[experimental] PbCl2 (for Pb): activation energy of diffusion = 1.7 eV
[experimental] Si (Fd-3m, diamond cubic, self-interstitial contribution to self-diffusion only, for Si): activation energy of diffusion = 5 eV
[experimental] NaCl (Fm-3m, NaCl structure, for Na, 823 to 993 K): activation energy of diffusion = 1.8 eV
[experimental] Ti (β, high-temperature term of two-exponential fit, for Ti, 1173 to 1813 K): activation energy of diffusion = 2.6 eV
[experimental] InSb (for Cd, 673 to 773 K): activation energy of diffusion = 1.8 eV
[experimental] MoSi2 (for Si, along c): activation energy of diffusion = 2.3 eV
[experimental] ZnFe2O4 (for Fe): activation energy of diffusion = 3.6 eV
[experimental] NbH0.33 (polycrystal, α+α' two-phase below Tc, for H): activation energy of diffusion = 0.12 eV